Bi2S3 (polycrystal, undoped, spark plasma sintered, total, 673 K) | experimental | thermal conductivity 0.67 W/(m K)
Zr (673 K) | experimental | thermal conductivity 21 W/(m K)
Al2O3 (ceramic, 96% purity substrate) | experimental | thermal conductivity 25 W/(m K)
Al2SiO4F2 (topaz, along a, 422 K) | experimental | thermal conductivity 14 W/(m K)
Pt (listed for metal coatings, 298 K) | experimental | thermal conductivity 72 W/(m K)
Al2O3 (polycrystal, 373 K) | experimental | thermal conductivity 31 W/(m K)
S (293 K) | experimental | thermal conductivity 0.26 W/(m K)
La (from smoothed fit to data, 200 K) | experimental | thermal conductivity 12 W/(m K)
Al2O3 (R-3c, α, 1373 K) | experimental | thermal conductivity 5.3 W/(m K)
Bi (293 K) | experimental | thermal conductivity 7.9 W/(m K)
Si3N4 (ceramic, β, hot-pressed without additives, porosity below 2%, 1000 K) | experimental | thermal conductivity 21 W/(m K)
Y3Al5O12 (garnet) | experimental | thermal conductivity 10 W/(m K)
SiO2 (amorphous, vitreous silica, approximate value, 223 K) | experimental | thermal conductivity 1.2 W/(m K)
Al2O3 (ceramic, purity >99.9%, density 3.96-3.98 g/cm3, 298 K) | experimental | thermal conductivity 39 W/(m K)
MgO (ceramic, brick, density 3.50 g/cm3, not fully dense, 273 K) | experimental | thermal conductivity 43 W/(m K)
Bi2Te3 (approximate, typical value) | experimental | thermal conductivity 1.5 W/(m K)